Task: give the experimental result for InI (298 K).
Answer: formation enthalpy -116.4 kJ/mol